Experimental results

Experiments find that AlN has a melting point of 2800 °C.
Experiments find that Li3ZrF7 (β) has a melting point of 640 °C.
Experiments find that Bi has a melting point of 268 °C.
Experiments find that Ag2SnAs6Se12 (trigonal, congruent) has a melting point of 417 °C.
Experiments find that K3Na3Al2F12 has a melting point of 948 °C.
Experiments find that I3OSO2F has a melting point of 92 °C.
Experiment gives P4O6 a melting point of 22.5 °C.
Experiments find that CuMoO4 (incongruent, melts with decomposition) has a melting point of 820 °C.
Experiments find that H2Se has a melting point of -65 °C.
Experiments find that B2O3 (B2O3-II (β), monoclinic) has a melting point of 510 °C.
Experiment gives Be (hexagonal) a melting point of 1283 °C.
Experiments find that ZrO2 (cubic) has a melting point of 2750 °C.